Measured properties

composition	resistivity (measured) [μΩ cm]
TaS2 (2H, along c, 300 K)	4800
Ni (373 K)	10.3
Cu (bulk)	1.77
Pr (298 K)	70
Np (295 K)	110
Ta2AlC (273 K)	23
Sn (I41/amd, white tin, in the basal plane, 273 K)	9.09
Fe0.990Ni0.010 (273 K)	10.9
Al0.9448Mg0.0552 (350 K)	5.93
ZrSi2 (film, approximate, thin film)	35
CoSi (film, 293 K)	147
Fe (473 K)	21.76